Values from experiment

| composition | longitudinal speed of sound [m/s], lab-measured |
|---|---|
| Al (mode not stated in source) | 6220 |
| SiO2 (amorphous, fused quartz, hypersonic (GHz) frequency, 293 K) | 5804 |
| Zn4Si2O7(OH)2(H2O) (hemimorphite, near a-c plane; along = direction cosines, along [0.64,0.003,-0.769], 298 K) | 5811 |
| Ru (hcp) | 6534 |
| H2O (ice, maximum density, polar ice sheets, 253 K) | 3840 |
| Au (from measured elastic properties) | 3240 |
| BaSO4 (barite) | 4370 |
| Fe (Armco iron, 298 K) | 5960 |
| Al | 6500 |
| Si3N4 (amorphous, film, sputtered film) | 10200 |
| Ba (295 K) | 2080 |
| TiO2 (along [100]) | 8015 |